Values from experiment

KNO3 (Pnma, niter, mean of 3 distances, for N-O) was studied experimentally, and its bond length equals 1.2 Å.
CdS (P63mc, wurtzite, three equivalent non-axial bonds, for Cd-S) was studied experimentally, and its bond length equals 2.5 Å.
MgS (for Mg-S) was studied experimentally, and its bond length equals 2.6 Å.
CrI2 (monoclinic, four short bonds of 4+2 coordination, for Cr-I) was studied experimentally, and its bond length equals 2.7 Å.